Measured properties

composition, source, unit cell
DyBa2Cu3O7 (nominal O7), experimental, a = 3.83 Å
Tb2PbS4 (cubic), experimental, a = 8.5 Å
"Mg4(SO4)3(OH)2(H2O) (I41/amd, caminite)", experimental, "a = 5.24 Å, c = 12.99 Å"
"MnS (Fm-3m, α, NaCl type, 1201 K)", experimental, a = 5.31 Å
"Na2Se (Fm-3m, fluorite)", experimental, a = 6.81 Å
"CeGa6 (P4/nbm, PuGa6 type)", experimental, "a = 6.05 Å, c = 7.67 Å"
CrSi2 (hexagonal), experimental, c = 6.37 Å
Ba(Ni0.33Nb0.67)O3 (perovskite), experimental, a = 4.07 Å
"Cd0.6In3.6Se3Te3 (F-43m, polycrystal, sphalerite)", experimental, a = 5.97 Å
"BN (F-43m, zincblende, 300 K)", experimental, a = 3.61 Å
Sn17.1In6.9As20.58I8 (clathrate-I), experimental, a = 11.26 Å
"LaFeAsO (P4/nmm, ZrCuSiAs type)", experimental, "a = 4.04 Å, c = 8.74 Å"
"Na3P (P63/mmc, Na3As type)", experimental, "a = 4.98 Å, c = 8.8 Å"
"Cu6Fe2SnS8 (mawsonite, tetragonal)", experimental, a = 7.6 Å
"FeS2 (Pa-3, pyrite)", experimental, a = 5.41 Å
NdS2 (tetragonal), experimental, "a = 4.02 Å, c = 8.03 Å"
WN (hexagonal), experimental, "a = 2.89 Å, c = 2.83 Å"
(NH4)2S2O8, experimental, "a = 7.83 Å, b = 8.01 Å, c = 6.15 Å"
"Ti0.97Ga0.03 (P63/mmc, cph (αTi))", experimental, "a = 2.94 Å, c = 4.68 Å"
"YCo3B2 (P6/mmm, 298 K)", experimental, c = 3.04 Å
"InGaZn5O8 (R-3m, (1,5)-type)", experimental, "a = 3.28 Å, c = 57.14 Å"
"Sm2GeO5 (Q1 type, monoclinic)", experimental, "a = 9.4 Å, b = 7.2 Å, c = 6.9 Å"
"MnFe2O4 (Fd-3m, spinel)", experimental, a = 8.52 Å
CuO (monoclinic), experimental, "a = 4.68 Å, b = 3.42 Å, c = 5.13 Å"